Measured properties

By experiment, one obtains for CdSnO3 (R-3, ilmenite) a band gap of 3.07 eV.
By experiment, one obtains for Ta2O5 (n-type electrode) a band gap of 4.0 eV.
Measurements on ZnS (powder, approximate, phosphor host) yield a band gap of 3.8 eV.
Measurements on SnSe2 yield a band gap of 1.03 eV.